Reported measurements

formula & method & Vickers hardness [kgf/mm²] \\
\hline
Zr (polycrystal, plasma e-beam melted ingot; 827 ppm O, 9.6 ppm H) & experiment & 162 \\
SiC & experiment & 2500 \\
Nb (polycrystal, bcc, 99.97 wt%, recrystallized) & experiment & 65 \\
NbC (cubic) & experiment & 2000 \\
Ca0.75Fe4Sb12 (Im-3, polycrystal, skutterudite, 1 N load, hand milled, 99% dense, 298 K) & experiment & 411 \\
Bi & experiment & 18 \\
Rh (Fm-3m, fcc (A1), annealed) & experiment & 100 \\
W2C (50 g load) & experiment & 3000 \\
Fe84B16 (amorphous) & experiment & 1000 \\
Pd (film, electrodeposited from tetraamino nitrite bath, 6 to 17 g load) & experiment & 300 \\
SiO2 (quartz) & experiment & 1000 \\
Ta (polycrystal, annealed wire, before cold drawing, 298 K) & experiment & 90 \\
Hf (polycrystal, hcp, annealed, 40 ppm oxygen) & experiment & 130 \\
HfMoNbTaTiZr (Im-3m, bcc) & experiment & 505 \\
UO2 (uraninite, natural mineral, mean of reported values) & experiment & 765 \\
Cu (unstrained surface) & experiment & 43.3 \\